Measured properties

- Ag0.76Cd0.24 (α, ordered state by slow cooling): resistivity (lab-measured) 5.67 μΩ cm
- Cu0.893Ni0.107 (polycrystal, 273 K): resistivity (lab-measured) 13.69 μΩ cm
- W (A2, 293 K): resistivity (lab-measured) 5.5 μΩ cm
- Mo (295 K): resistivity (lab-measured) 5.39 μΩ cm
- Zr (commercial purity, 298 K): resistivity (lab-measured) 41 μΩ cm
- Ce (298 K): resistivity (lab-measured) 82.8 μΩ cm
- Co89Fe9B2 (film, fcc, electroless-deposited): resistivity (lab-measured) 30 μΩ cm
- Al0.1103Cu0.8897 (273 K): resistivity (lab-measured) 9.43 μΩ cm
- Pd0.8916Ir0.1084: resistivity (lab-measured) 35.1 μΩ cm
- Sm (ideal, residual resistivity subtracted, 295 K): resistivity (lab-measured) 99 μΩ cm
- PrB6 (zone-melted, 298 K): resistivity (lab-measured) 15 μΩ cm
- ThN (high-density zone-melted, residual resistivity 0.021 uohm m, 300 K): resistivity (lab-measured) 16.95 μΩ cm
- Ag (Fm-3m, A1, 273 K): resistivity (lab-measured) 1.47 μΩ cm
- Mg: resistivity (lab-measured) 4.1 μΩ cm
- Cu0.8536Zn0.1464 (350 K): resistivity (lab-measured) 5.02 μΩ cm
- Cd (distorted hexagonal, 295 K): resistivity (lab-measured) 7.2 μΩ cm